Values from experiment

## WC (298 K)
Experimental results
formation enthalpy: -38.09 kJ/mol

## SiZr
Experimental results
formation enthalpy: -160 kJ/mol

## Co(NH3)6Cl3 (monoclinic)
Experimental results
formation enthalpy: -1132 kJ/mol

## PbO2 (Pbcn, α (columbite type))
Experimental results
formation enthalpy: -265.95 kJ/mol